Reported measurements

Experiment gives C (amorphous, film, at 600 nm, a-C, sputtered at 50 W) a refractive index of 2.5. Experiment gives SiO2 (at 589 nm, quartz, mean over directions) a refractive index of 1.55. Experiment gives MgZn2 (at 620 nm) a refractive index of 1.9. Experiment gives K2SnCl6 (at 589 nm, 298 K) a refractive index of 1.657. Experiments find that PbS (at 589 nm) has a refractive index of 4.28. Experiment gives CuCl (at 589.3 nm) a refractive index of 1.97. Experiments find that Na7K3Mg2(SO4)6(NO3)2(H2O)6 (R-3, at 589 nm, humberstonite, in the basal plane) has a refractive index of 1.474. Experiment gives SiO2 (amorphous, at 632.8 nm, fused quartz, 293 K) a refractive index of 1.4571. Experiments find that Si (nominal over transparency range) has a refractive index of 3.42. Experiments find that CdGeAs2 (at 10600 nm, along c) has a refractive index of 3.5911. Experiment gives Ca2MgAl2BSi4O15(OH) (at 589 nm, magnesioaxinite, greatest principal value) a refractive index of 1.668. Experiment gives NaNO3 (R-3c, at 687 nm, calcite type, in the basal plane, 290 K) a refractive index of 1.5793. Experiments find that NH4Al(SO4)2(H2O)12 (at 431 nm, alum, 288 to 294 K) has a refractive index of 1.4692. Experiments find that Cu (film, at 589 nm) has a refractive index of 0.65. Experiment gives CsEu(SO4)2(H2O)4 (P21/c, at 665 nm, least principal value) a refractive index of 1.532. Experiment gives BaB2O4 (at 266 nm, β, along c, 293 K) a refractive index of 1.62. Experiment gives MgAl2O4 (Fd-3m, at 623 nm, spinel) a refractive index of 1.7161. Experiment gives KAlSi3O8 (at 589 nm, orthoclase, middle principal value) a refractive index of 1.5202. Experiment gives PbSbO2Cl (at 671 nm, middle principal value) a refractive index of 2.35. Experiments find that Sc2O3 (film, at 260 nm, polycrystalline film) has a refractive index of 2.275. Experiment gives ZnS (ceramic, sintered infrared optical material) a refractive index of 2.2. Experiments find that K2C2O6 (least principal value) has a refractive index of 1.388. Experiment gives CaZn2(PO4)2(H2O)2 (at 589 nm, scholzite) a refractive index of 1.586. Experiment gives Pt(NH3)2(NO2)2 (at 589 nm, middle principal value) a refractive index of 1.742.